Values from experiment

Experiment gives Ca10(PO4)6Cl2 (chlorapatite, hexagonal cell) a unit cell of a = 9.64 Å, c = 6.78 Å.
Experiments find that Fe2.46Si0.54O4 (powder, spinelloid V) has a unit cell of a = 5.857 Å, b = 8.891 Å, c = 8.354 Å.